Reported measurements

By experiment, one obtains for ZnS (cubic, highest reported, 300 K) an electron mobility of 165 cm²/(V s).
Measurements on BN (P63/mmc, film, 1e+16 carriers per cm³, hexagonal, Si-doped n-type epilayer, large scatter (± 24), Hall, 850 K) yield an electron mobility of 48 cm²/(V s).
By experiment, one obtains for Bi12SiO20 (cubic, n-type, photoexcited electrons, band mobility, 300 K) an electron mobility of 3.4 cm²/(V s).
By experiment, one obtains for InP (F-43m, zincblende, donor density about 1e15 cm-3, 77 K) an electron mobility of 60000 cm²/(V s).